- YF3 (hexagonal): heat of fusion (lab-measured) 27.9 kJ/mol
- Li (Im-3m, bcc, marked uncertain): heat of fusion (lab-measured) 3.01 kJ/mol